## Al2O3 (commercial whisker, along its axis)
Measured results
Young's modulus: 462 GPa

## Nb (polycrystal, compact niobium, 293 K)
Measured results
Young's modulus: 103 GPa

## SiC (F-43m, polycrystal, 3C, coated-particle layer deposited at 1300 C, no additions, 298 K)
Measured results
Young's modulus: 424.5 GPa

## Al2O3 (R-3c, sapphire)
Measured results
Young's modulus: 420 GPa